In the laboratory, ThMg2 (P63/mmc, α, MgNi2 type) shows a unit cell of a = 6.086 Å, c = 19.64 Å.